Reported measurements

Task: give the experimental result for Ir (fcc).
Answer: Young's modulus 515 GPa

Q: What Young's modulus has been measured for C (Fd-3m, film, diamond, CVD polycrystalline film, approximate value, 1073 K)?
A: 820 GPa.

Q: What Young's modulus has been measured for SiC (polycrystal, CVD, 293 K)?
A: 430 GPa.

Task: give the experimental result for Rb (bcc, 298 K).
Answer: Young's modulus 2.4 GPa

Q: What Young's modulus has been measured for Cu (approximate value)?
A: 121 GPa.

Q: What Young's modulus has been measured for SiC (ceramic, typical engineering ceramic)?
A: 400 GPa.

Q: What Young's modulus has been measured for Cd (polycrystal)?
A: 49.03 GPa.

Task: give the experimental result for SiO2 (amorphous, approximate value).
Answer: Young's modulus 70 GPa